| formula | unit cell, lab-measured |
|---|---|
| EuCl2 (PbCl2 type) | a = 8.96 Å, b = 7.53 Å, c = 4.5 Å |
| Rb2Te(S2O3)2(H2O)1.5 (orthorhombic) | a = 21.14 Å, b = 9.35 Å, c = 12.46 Å |
| MnSe2O5 (ZnSe2O5 type) | a = 6.81 Å, b = 10.63 Å, c = 6.31 Å |
| Mn3GaN (Pm-3m, perovskite) | a = 3.9 Å |